{"formula": "PbSO4 (at 589 nm, anglesite, middle principal value)", "source": "lab-measured", "refractive index": 1.88}
{"formula": "NaAlSiO4 (at 589 nm, nephelite, single value for birefringent crystal)", "source": "lab-measured", "refractive index": 1.54}
{"formula": "MgAlBO4 (at 589 nm, sinhalite, greatest principal value)", "source": "lab-measured", "refractive index": 1.7065}
{"formula": "Na2Al2Si3O10(H2O)2 (Fdd2, at 589 nm, natrolite, greatest principal value)", "source": "lab-measured", "refractive index": 1.493}
{"formula": "Na7(AsO4)2F(H2O)19 (at 535 nm)", "source": "lab-measured", "refractive index": 1.4726}
{"formula": "AlPO4 (at 589 nm, berlinite, along c)", "source": "lab-measured", "refractive index": 1.529}
{"formula": "BaSiO3 (at 486.1 nm, orthorhombic, least principal value)", "source": "lab-measured", "refractive index": 1.682}
{"formula": "Al0.48In0.52As (F-43m, at 1240 nm, zincblende)", "source": "lab-measured", "refractive index": 3.2}
{"formula": "In (at 700 nm)", "source": "lab-measured", "refractive index": 1.39}
{"formula": "BaAl2Si3O10(H2O)4 (at 589 nm, edingtonite, middle principal value)", "source": "lab-measured", "refractive index": 1.5492}
{"formula": "CeO2 (infrared)", "source": "lab-measured", "refractive index": 2.1}
{"formula": "KH2PO4 (at 579.065 nm, relative to air, in the basal plane, 298 K)", "source": "lab-measured", "refractive index": 1.5098}
{"formula": "BaTiO3 (at 546 nm, tetragonal, along c, 298 K)", "source": "lab-measured", "refractive index": 2.365}
{"formula": "SiO2 (at 589 nm, quartz, smoky quartz, least principal value)", "source": "lab-measured", "refractive index": 1.54}
{"formula": "MnCO3 (at 589 nm, rhodochrosite, mean index)", "source": "lab-measured", "refractive index": 1.71}
{"formula": "GaAs (at 900 nm)", "source": "lab-measured", "refractive index": 3.59}
{"formula": "Na2S2O3(H2O)5 (single listed value)", "source": "lab-measured", "refractive index": 1.5079}
{"formula": "Re (at 886 nm, along c)", "source": "lab-measured", "refractive index": 2.44}
{"formula": "YAlO3 (at 1060 nm, perovskite, along a)", "source": "lab-measured", "refractive index": 1.929}
{"formula": "Ca4Al2O7(H2O)13 (at 589 nm, in the basal plane)", "source": "lab-measured", "refractive index": 1.53}
{"formula": "Fe2(Si2O6) (at 589 nm, orthoferrosilite, single value)", "source": "lab-measured", "refractive index": 1.79}
{"formula": "Be3Al2Si6O18 (at 589 nm, beryl, natural emerald, Cr-bearing, Tanzania, along c)", "source": "lab-measured", "refractive index": 1.578}
{"formula": "Bi4(SiO4)3 (at 589 nm)", "source": "lab-measured", "refractive index": 2.029}
{"formula": "In4Cl7 (greatest principal value)", "source": "lab-measured", "refractive index": 1.738}